[experimental] SiO2 (quartz, amethyst and rose quartz varieties): birefringence = 0.009
[experimental] CdS (at 550 nm): birefringence = 0.014
[experimental] CaAl2Si4O12(H2O)4 (at 589 nm, laumontite): birefringence = 0.01
[experimental] K3B6O10Br (R3m, at 1064 nm): birefringence = 0.046
[experimental] LiMnPO4 (Pnma, at 589 nm, lithiophilite, approximate maximum birefringence): birefringence = 0.014
[experimental] Al2O3 (corundum (ruby), Cr-doped gem): birefringence = 0.008
[experimental] NaCaBeSi2O6F (at 589 nm, leucophanite): birefringence = 0.027
[experimental] Be2SiO4 (R-3, at 589 nm, phenakite): birefringence = 0.015